Laboratory data

Ba5(OsO5)3Cl (P63cm, apatite) by measurement -> density 6.29 g/cm³
Eu3Fe5O12 (Ia-3d, garnet) by measurement -> density 6.307 g/cm³
UN (fcc) by measurement -> density 14.4 g/cm³
ZnS (cubic, 298 K) by measurement -> density 4.1 g/cm³